{"formula": "BaB2O4 (at 633 nm, β, r33, unclamped)", "source": "lab-measured", "Pockels coefficient [pm/V]": 0.29}
{"formula": "Bi12SiO20 (r41, 298 K)", "source": "lab-measured", "Pockels coefficient [pm/V]": 5}
{"formula": "Ba(NO2)2(H2O) (at 633 nm, r41, unclamped)", "source": "lab-measured", "Pockels coefficient [pm/V]": -0.85}
{"formula": "CdS (at 10600 nm, hexagonal, r_c = r33 - (n1/n3)^3 r13, unclamped, 50 Hz to 10 kHz)", "source": "lab-measured", "Pockels coefficient [pm/V]": 5.5}
{"formula": "LiNbO3 (at 633 nm, r22, adiabatic, about 10 kHz)", "source": "lab-measured", "Pockels coefficient [pm/V]": 6.8}
{"formula": "Pb0.92La0.08(Zr0.65Ti0.35)0.98O3 (film, effective rc = r33-(n13/n33)^3 r13, (111)-oriented film on SrTiO3)", "source": "lab-measured", "Pockels coefficient [pm/V]": 99}
{"formula": "BaTiO3 (at 546 nm, 4mm, r51, clamped)", "source": "lab-measured", "Pockels coefficient [pm/V]": 820}
{"formula": "CdTe (at 27950 nm, cubic, point group -43m, r41)", "source": "lab-measured", "Pockels coefficient [pm/V]": 5.04}
{"formula": "ZnO (zincite, r33)", "source": "lab-measured", "Pockels coefficient [pm/V]": 2.6}
{"formula": "CsNO3 (trigonal, r22)", "source": "lab-measured", "Pockels coefficient [pm/V]": 0.43}
{"formula": "KNbO3 (orthorhombic (mm2), r13, unclamped)", "source": "lab-measured", "Pockels coefficient [pm/V]": 28}
{"formula": "LiTaO3 (at 632.8 nm, 3m, r33, unclamped, near-stoichiometric Li/Ta=0.992)", "source": "lab-measured", "Pockels coefficient [pm/V]": 34.3}